Values from experiment

| formula | effective paramagnetic moment [μB], experimental |
|---|---|
| NdOs4As12 (Im-3, filled skutterudite, low-temperature Curie-Weiss range, crystal-field ground state, for Nd) | 2.5 |
| CuSO4(H2O)5 (perpendicular to tetragonal axis of crystalline field at Cu, for Cu) | 1.8 |